Experiments find that SiC (ceramic, typical of most product forms, 298 to 373 K) has a linear thermal expansion coefficient of 2.8 10⁻⁶/K.